composition	mean surface energy (measured) [J/m²]
MgO (powder)	1.04